## PrOs4As12 (skutterudite)
Experimental results
magnetic order: antiferromagnetic